Laboratory data

Task: give the experimental result for CdGeP2 (along c, 300 to 1030 K).
Answer: linear thermal expansion coefficient 0.37 10⁻⁶/K

Task: give the experimental result for Si3N4 (ceramic, hot-pressed, density 3.12 g/cm3, 298 to 1273 K).
Answer: linear thermal expansion coefficient 2.6 10⁻⁶/K

Task: give the experimental result for Cu (polycrystal, engineering copper, 293 to 573 K).
Answer: linear thermal expansion coefficient 17.6 10⁻⁶/K

Q: What linear thermal expansion coefficient has been measured for As (R-3m, A7, along 40 deg to trigonal axis)?
A: 28 10⁻⁶/K.

Task: give the experimental result for SiO2 (amorphous, fused silica optical fiber).
Answer: linear thermal expansion coefficient 0.5 10⁻⁶/K

Task: give the experimental result for Si3N4 (β, mean value).
Answer: linear thermal expansion coefficient 3.6 10⁻⁶/K

Task: give the experimental result for LiNbO3 (R3c, along a).
Answer: linear thermal expansion coefficient 15.4 10⁻⁶/K

Task: give the experimental result for YB6 (approximate, read from a figure, 300 K).
Answer: linear thermal expansion coefficient 6.2 10⁻⁶/K